Experimental results

| formula | unit cell, measured |
|---|---|
| Ca5(PO4)3(OH) (powder, hydroxyapatite, hydrothermal at 200 C, submicron crystals) | a = 9.42 Å, c = 6.88 Å |
| Cu3N (Pm-3m, anti-ReO3) | a = 3.82 Å |
| FeO(OH) (α) | a = 4.6 Å, b = 9.94 Å, c = 3 Å |
| MnAl(PO4)(OH)2(H2O) (eosphorite) | a = 10.436 Å, b = 13.495 Å, c = 6.923 Å |
| MnMgSi2O6 (kanoite, natural, Mn1.02Mg0.88Fe0.10) | a = 9.739 Å, b = 8.939 Å, c = 5.26 Å |
| EuWO1.46N1.54 (Pm-3m, cubic perovskite) | a = 3.978 Å |
| Co2.1Al0.9BO5 (ludwigite type) | a = 12.01 Å, b = 9.197 Å, c = 2.993 Å |
| MnScF5(H2O)2 (Fe2F5(H2O)2 type) | a = 7.745 Å, b = 11.231 Å, c = 6.795 Å |
| Fe (bcc) | a = 2.863 Å |
| Ag4Pd3Te4 (sopcheite, orthorhombic) | a = 12.212 Å, b = 6.138 Å, c = 12.234 Å |
| RbCuF3 (powder, tetragonal distorted perovskite, larger tetragonal cell, 298 K) | a = 6.001 Å, c = 7.894 Å |
| MgCd3 (P63/mmc, D0_19) | a = 6.234 Å, c = 5.045 Å |